- Nb3Ge (A15): superconducting temperature (measured) 23 K
- Be (amorphous, film, low-temperature deposited film): superconducting temperature (measured) 10.6 K
- Ga (β): superconducting temperature (measured) 5.9 K
- Si0.246V0.72Ce0.034 (Pm-3n, A15): superconducting temperature (measured) 15.32 K